Experimental results

[experimental] Ni (298 K): thermal conductivity = 89 W/(m K)
[experimental] Ti1.025S2 (lattice part, in-plane, in the basal plane, 700 K): thermal conductivity = 1.1 W/(m K)
[experimental] UO2.11 (3.6% porosity, 1270 K): thermal conductivity = 1.9 W/(m K)
[experimental] Ir: thermal conductivity = 146.5 W/(m K)
[experimental] Be (P63/mmc, hcp, 373 K): thermal conductivity = 169 W/(m K)
[experimental] MgO (periclase, 973 K): thermal conductivity = 9.62 W/(m K)
[experimental] Ti (commercially pure, 580 K): thermal conductivity = 16.89 W/(m K)
[experimental] Au (370 K): thermal conductivity = 312.3 W/(m K)
[experimental] CsI (CsCl type, 300 K): thermal conductivity = 1.05 W/(m K)
[experimental] Y3Al5O12 (Nd-doped laser crystal, 0.73 wt% Nd2O3): thermal conductivity = 13 W/(m K)
[experimental] AlSb (p-type, Hall constant 7.0 cm3/C at 300 K, 150 K): thermal conductivity = 115 W/(m K)
[experimental] CaCO3 (calcite, mineral cement in sandstone, 373 K): thermal conductivity = 2.7 W/(m K)
[experimental] Ti (polycrystal, commercially pure, 298 K): thermal conductivity = 15 W/(m K)
[experimental] SiC (ceramic, hot-pressed): thermal conductivity = 65 W/(m K)
[experimental] Na0.99Ca0.01Al1.01Si2.99O8 (polycrystal, plagioclase, 298 K): thermal conductivity = 2.31 W/(m K)
[experimental] Cu (annealed, over 99.90% pure, 293 K): thermal conductivity = 386 W/(m K)
[experimental] NaBr (298 K): thermal conductivity = 2.5 W/(m K)
[experimental] CaO (1473 K): thermal conductivity = 7.118 W/(m K)
[experimental] C (ceramic, graphite, corrected to zero porosity, 373 K): thermal conductivity = 177.9 W/(m K)
[experimental] SiO2 (amorphous, fused silica, 298 K): thermal conductivity = 1.34 W/(m K)
[experimental] ThO2 (673 K): thermal conductivity = 5.905 W/(m K)
[experimental] V (1400 K): thermal conductivity = 43.4 W/(m K)
[experimental] LiF (200 K): thermal conductivity = 27 W/(m K)
[experimental] TaSi2 (ceramic, 1033 K): thermal conductivity = 31.2 W/(m K)
[experimental] Mg2SiO4 (forsterite, average value): thermal conductivity = 5.1 W/(m K)
[experimental] ThO2 (1000 K): thermal conductivity = 3.67 W/(m K)
[experimental] BaTiO3 (503 K): thermal conductivity = 2.6 W/(m K)
[experimental] ZrO2 (373 K): thermal conductivity = 1.95 W/(m K)
[experimental] Ag (>99.98% pure, 373 K): thermal conductivity = 416.35 W/(m K)
[experimental] PbO (polycrystal, 366.5 K): thermal conductivity = 2.1 W/(m K)
[experimental] Si3N4 (ceramic, density 3.2 g/cm3, 1073 K): thermal conductivity = 13.8 W/(m K)
[experimental] ZnO (P63mc, wurtzite, approximate, 1000 K): thermal conductivity = 10 W/(m K)